Measured properties

In the laboratory, YCu3Mn4O12 (Im-3, distorted perovskite, NaMn7O12 type, 4.2 K) shows a saturation moment per atom of 0.47 μB.
In the laboratory, Fe16N2 (apparent average per Fe atom) shows a saturation moment per atom of 2.7 μB.
According to lab measurements, Fe (film, 102 A layer in Fe/Cu/Co trilayer) has a saturation moment per atom of 2.1 μB.
According to lab measurements, Fe3Si (Fm-3m, polycrystal, D0_3, 300 K) has a saturation moment per atom of 1.15 μB.
In the laboratory, CuCr2Se3Br (5 K) shows a saturation moment per atom of 0.829 μB.
In the laboratory, YbRhSb (TiNiSi type, spontaneous moment, weak ferromagnetism, probably canted antiferromagnet, along b) shows a saturation moment per atom of 0.001 μB.
According to lab measurements, Ni (low-temperature saturation) has a saturation moment per atom of 0.619 μB.
In the laboratory, Gd2Fe14B shows a saturation moment per atom of 1.01 μB.
In the laboratory, BaFe12O19 (P63/mmc, magnetoplumbite, approximate, extrapolated to 0 K and infinite field) shows a saturation moment per atom of 0.625 μB.
According to lab measurements, UGaNi (along c) has a saturation moment per atom of 0.433 μB.
In the laboratory, Tb3Fe27.0Cr2.0H2.8 (C2/m, powder, 4.2 K) shows a saturation moment per atom of 0.649 μB.
According to lab measurements, Na5Fe3F14 (powder, γ, extrapolated to 0 K) has a saturation moment per atom of 0.226 μB.
According to lab measurements, Cr0.15Ni0.55Fe2.3O4 (from saturation magnetisation at 10 K, 10 K) has a saturation moment per atom of 0.394 μB.
In the laboratory, Co (crystalline element) shows a saturation moment per atom of 1.7 μB.
According to lab measurements, BaFe11.5Sb0.5O19 (polycrystal, magnetoplumbite, oriented polycrystal, along orientation direction, 0 K) has a saturation moment per atom of 0.438 μB.
According to lab measurements, Mn1.8Cr0.4Ti0.8O4 (Fd-3m, spinel, approximate value, 4.2 K) has a saturation moment per atom of 0.126 μB.